Values from experiment

Bi0.5Sr0.4Pb0.1Fe0.5Cr0.25Nb0.25O3 (double perovskite) by measurement -> Curie temperature 470 K
Mn4N0.5C0.5 (fcc) by measurement -> Curie temperature 899 K
Fe0.48Rh0.52 (Pm-3m, polycrystal, CsCl type, approximate; ferromagnetic phase above 350 K transition; traces of fcc phase) by measurement -> Curie temperature 675 K
NdFe4P12 (Im-3, filled skutterudite) by measurement -> Curie temperature 1.9 K
Ni0.60Zn0.375Co0.04Fe1.985O4.0015 (ceramic) by measurement -> Curie temperature 635 K
Y1.7Eu0.65Tm0.65Ga1.2Fe3.8O12 (Ia-3d, film, garnet, LPE film, nominal composition) by measurement -> Curie temperature 405 K
SeCuO3 (perovskite) by measurement -> Curie temperature 29 K
Y(Co0.84Al0.16)2 by measurement -> Curie temperature 22 K
Fe0.28TaS2 by measurement -> Curie temperature 85 K
La0.7Ba0.25Na0.05MnO3 by measurement -> Curie temperature 317 K
DyRh4B4 (I4/mmm, body-centred tetragonal, high-pressure synthesised) by measurement -> Curie temperature 39 K
MnFeF5(H2O)2 (ferrimagnetic ordering, printed as T_N) by measurement -> Curie temperature 39.5 K
Sn0.926Mn0.074Te (3.3e+20 carriers per cm³) by measurement -> Curie temperature 9.2 K
Fe3N (P6322, ε) by measurement -> Curie temperature 575 K
NdS1.47 (1e+20 carriers per cm³) by measurement -> Curie temperature 16 K
Fe2VO4 (Fd-3m, spinel) by measurement -> Curie temperature 440 K
Fe3O4 (spinel, ferrimagnetic ordering temperature) by measurement -> Curie temperature 858 K
GdFe2 (Fd-3m, MgCu2 type) by measurement -> Curie temperature 796 K
Fe0.97Cr0.03 (Im-3m, ferrite (bcc)) by measurement -> Curie temperature 1042 K
NdCo4B (P6/mmm) by measurement -> Curie temperature 468 K
MnFe0.88Co0.07P0.51Si0.45B0.04 (from heating curve in 1 T, first-order transition) by measurement -> Curie temperature 316 K
La0.7Ca0.3MnO3 (film, epitaxial film 170 nm thick on LaAlO3) by measurement -> Curie temperature 225 K
Pd2F6 (R-3, LiSbF6 type) by measurement -> Curie temperature 10 K
CdCr2S4 by measurement -> Curie temperature 85 K
CePt (approximate) by measurement -> Curie temperature 6 K
YFe10CrV (I4/mmm, ThMn12 type) by measurement -> Curie temperature 515 K
Tb (P63/mmc, hcp, helical to ferromagnetic) by measurement -> Curie temperature 219.5 K
Fe1.77Ge (hexagonal) by measurement -> Curie temperature 500 K
La0.55Bi0.15Ca0.3MnO3 by measurement -> Curie temperature 230 K
Y3Fe5O12 by measurement -> Curie temperature 560 K
Au0.78Fe0.22 (approximate) by measurement -> Curie temperature 220 K
Fe16N2 (α'' tetragonal) by measurement -> Curie temperature 810 K